Values from experiment

Task: give the experimental result for ZrO2 (O 1s, for O).
Answer: core-level binding energy 529.7 eV

Task: give the experimental result for KCl (2p, C 1s = 285.0 eV reference, for Cl).
Answer: core-level binding energy 198.5 eV

Task: give the experimental result for Tc (4p3/2, for Tc).
Answer: core-level binding energy 39.9 eV

Task: give the experimental result for LaOCl (3d3/2 main line, relative to vacuum, for La).
Answer: core-level binding energy 859.1 eV

Q: What core-level binding energy has been measured for MnP (2p3/2, for Mn)?
A: 639 eV.

Q: What core-level binding energy has been measured for Mg(OH)2 (brucite, Mg 2p, for Mg)?
A: 50.8 eV.

Q: What core-level binding energy has been measured for Tl2Ba2CaCu2O8 (3d5/2, for Ba)?
A: 779.6 eV.

Task: give the experimental result for Zn0.97Mn0.03O (film, 2p1/2, nominal 3 at.% Mn, for Mn).
Answer: core-level binding energy 652.3 eV